{"formula": "YBa2Cu3O7 (film, (001) film on YSZ-buffered r-cut sapphire)", "source": "lab-measured", "unit cell": "c = 11.68 Å"}
{"formula": "Mg(NH3)6Br2 (Fm-3m, K2PtCl6 type)", "source": "lab-measured", "unit cell": "a = 10.47 Å"}
{"formula": "NbC (cubic close-packed)", "source": "lab-measured", "unit cell": "a = 4.45 Å"}
{"formula": "Rh2Y (Fd-3m, C15 Cu2Mg type)", "source": "lab-measured", "unit cell": "a = 7.49 Å"}
{"formula": "Ni2B (I4/mcm, powder, CuAl2 type)", "source": "lab-measured", "unit cell": "a = 4.99 Å, c = 4.25 Å"}
{"formula": "Co(OH)2 (P-3m1, CdI2 type)", "source": "lab-measured", "unit cell": "a = 3.2 Å, c = 4.7 Å"}
{"formula": "ZrFe2 (cubic)", "source": "lab-measured", "unit cell": "a = 7.07 Å"}
{"formula": "TlGaSn2Se6 (trigonal)", "source": "lab-measured", "unit cell": "a = 10.33 Å, c = 9.43 Å"}
{"formula": "NiB12 (cubic)", "source": "lab-measured", "unit cell": "a = 7.38 Å"}
{"formula": "TlFe0.22Al0.78As2O7 (triclinic)", "source": "lab-measured", "unit cell": "a = 6.3 Å, b = 6.4 Å, c = 8.24 Å"}
{"formula": "Pb2SI2 (tetragonal)", "source": "lab-measured", "unit cell": "a = 11.1 Å, c = 13.2 Å"}
{"formula": "CdO (cubic)", "source": "lab-measured", "unit cell": "a = 4.69 Å"}
{"formula": "Y (P63/mmc, hcp, 99.5% pure)", "source": "lab-measured", "unit cell": "a = 3.67 Å"}
{"formula": "Mg14P14Pt72 (P4/mmm, powder, AsPd5Tl type)", "source": "lab-measured", "unit cell": "a = 3.86 Å, c = 6.86 Å"}
{"formula": "Cu4Sn7S16 (trigonal)", "source": "lab-measured", "unit cell": "c = 36.03 Å"}
{"formula": "Pb(Ho0.5Nb0.5)O3 (perovskite, monoclinic)", "source": "lab-measured", "unit cell": "a = 4.16 Å"}